Reported measurements

- SiC (α): Young's modulus (lab-measured) 392 GPa
- Ti85Si15 (amorphous): Young's modulus (lab-measured) 90 GPa
- Ti (film, layer of graded coating): Young's modulus (lab-measured) 140 GPa
- Ta (Im-3m, body-centered cubic, 1273 K): Young's modulus (lab-measured) 152 GPa